Experimental results

- Al (film, at 650 nm, coated plane mirror, directional-hemispherical): reflectance (lab-measured) 89.8 %
- NiSb (P63/mmc, at 1000 nm, breithauptite, natural mineral, polished section, unpolarised, mean over grains): reflectance (lab-measured) 68.1 %